Values from experiment

## PtS2 (298 K)
Measured results
formation enthalpy: -116 kJ/mol

## ZnO (P63mc, wurtzite, 300 K)
Measured results
formation enthalpy: -350 kJ/mol

## NH2OH(HCl) (solid)
Measured results
formation enthalpy: -318 kJ/mol

## SiO2 (low quartz (α-quartz), 298 K)
Measured results
formation enthalpy: -911 kJ/mol

## LuCl3 (298 K)
Measured results
formation enthalpy: -986 kJ/mol

## ZnO (298 K)
Measured results
formation enthalpy: -351 kJ/mol

## La2S3 (298 K)
Measured results
formation enthalpy: -1280 kJ/mol

## Be(OH)2 (298 K)
Measured results
formation enthalpy: -906 kJ/mol